Values from experiment

Task: give the experimental result for Ba0.1La0.9Mg0.45Ti0.55O3 (ceramic, at 8.29 GHz).
Answer: static permittivity 30.9

Q: What static permittivity has been measured for Ca0.85Nd0.1Ti0.5(Mg0.33Nb0.67)0.5O3 (ceramic, microwave frequency)?
A: 54.1.

Task: give the experimental result for Ba3Co0.7Zn0.3Nb2O9 (ceramic, microwave, 0.25 wt% V2O5 added).
Answer: static permittivity 35

Q: What static permittivity has been measured for PbZr0.53Ti0.47O3 (film, sol-gel film, 390 nm thick)?
A: 570.

Q: What static permittivity has been measured for Si (Fd-3m, diamond, 298 K)?
A: 12.1.

Q: What static permittivity has been measured for CaLi0.3333Ta0.6667O3 (ceramic, microwave frequency, oxygen-deficient (O3-delta))?
A: 24.

Task: give the experimental result for SiO2 (amorphous, fused silica, at 1 MHz, bulk block, 298 K).
Answer: static permittivity 3.78

Task: give the experimental result for BiFeO3 (approximate, at GHz frequencies, 298 K).
Answer: static permittivity 30

Q: What static permittivity has been measured for SiO2 (α-quartz, constant stress (unclamped), along c)?
A: 4.63.

Task: give the experimental result for InAs (zincblende, 298 K).
Answer: static permittivity 15.2

Task: give the experimental result for MgO (at 10 kHz, 298 K).
Answer: static permittivity 9.65

Q: What static permittivity has been measured for ZnO (along c)?
A: 8.7.

Task: give the experimental result for Ca3CuTa2O9 (ceramic, at microwave frequency).
Answer: static permittivity 23

Q: What static permittivity has been measured for K0.5Na0.5Nb0.85Ta0.15O3 (ceramic, perovskite, textured, F001 99%)?
A: 401.

Q: What static permittivity has been measured for Yb2O3 (gate dielectric)?
A: 13.

Task: give the experimental result for CaF2 (Fm-3m, fluorite, at 400 MHz).
Answer: static permittivity 6.7

Task: give the experimental result for Pb(Ti0.48Zr0.52)O3 (ceramic, tetragonal perovskite, clamped, parallel to poling axis).
Answer: static permittivity 399

Q: What static permittivity has been measured for K0.48Na0.48Li0.04Nb0.84Ta0.1Sb0.06O3 (ceramic)?
A: 1520.

Task: give the experimental result for C (Fd-3m, diamond, low frequency (60 Hz or 1 kHz)).
Answer: static permittivity 5.7

Task: give the experimental result for SrSO4 (at 400 MHz).
Answer: static permittivity 11.3

Task: give the experimental result for Sr2CoWO6 (ceramic, at 7.72 GHz).
Answer: static permittivity 21.2

Q: What static permittivity has been measured for PbSe (from infrared measurement, 298 K)?
A: 280.

Task: give the experimental result for Ca3Fe2(SiO4)3 (andradite garnet).
Answer: static permittivity 8.2

Task: give the experimental result for NH4H2PO4 (100 kHz to 36 GHz, along c, 294 K).
Answer: static permittivity 14